Experimental results

ScAlMgO4 (hexagonal) was studied experimentally, and its unit cell equals a = 3.246 Å, c = 25.195 Å.
FeNiTa (Fd-3m, C15 Cu2Mg type) was studied experimentally, and its unit cell equals a = 6.717 Å.
CdCu1.5Ge0.5 (λ2 Laves phase) was studied experimentally, and its unit cell equals a = 7.115 Å.
As measured, TiC is found to have a unit cell of a = 4.327 Å.
ZnS (P63mc, wurtzite) was studied experimentally, and its unit cell equals a = 3.82 Å, c = 6.238 Å.
As measured, W2C (β', ε-Fe3N type) is found to have a unit cell of a = 2.996 Å, c = 4.72 Å.
Fe2O3 (γ, inverse spinel on a tetragonal superlattice) was studied experimentally, and its unit cell equals a = 8.33 Å.
Ca(Tb0.5Nb0.5)O3 (monoclinic) was studied experimentally, and its unit cell equals a = 4.03 Å, b = 4.03 Å, c = 4.03 Å.
NaInSnS4 (powder, hexagonal, indexed on cell with tripled c) was studied experimentally, and its unit cell equals a = 3.719 Å, c = 25.667 Å.
FeSb2O4 (P42/mbc, schafarzikite) was studied experimentally, and its unit cell equals a = 8.59 Å, c = 5.91 Å.
As measured, Hf0.30Ta0.70 (Im-3m, A2 (bcc)) is found to have a unit cell of a = 3.373 Å.
Na3PS4 (I-43m, cubic) was studied experimentally, and its unit cell equals a = 6.997 Å.
ZnO (P63mc, film, wurtzite, spray pyrolysis on glass, 0.15 M precursor, 110 nm thick, 298 K) was studied experimentally, and its unit cell equals c = 5.199 Å.
Cu2FeSn3S8 (cubic) was studied experimentally, and its unit cell equals a = 10.312 Å.
Y (Im-3m, β, body-centered cubic, above 1478 °C) was studied experimentally, and its unit cell equals a = 4.1 Å.
Mn3Ge2N4O (P63mc, wurtzite) was studied experimentally, and its unit cell equals a = 3.275 Å, c = 5.279 Å.